Measured properties

BeO (ceramic, packaging substrate material) | experimental | thermal conductivity 2.18 W/(cm K)
W (3000 K) | experimental | thermal conductivity 0.9 W/(cm K)
Cr (at least 99.9% pure, 6 K) | experimental | thermal conductivity 2.38 W/(cm K)
Fe3O4 (magnetite, annealed at 1500 K in CO/CO2, vacancy concentration 2e17 cm-3, 195.8 K) | experimental | thermal conductivity 0.071 W/(cm K)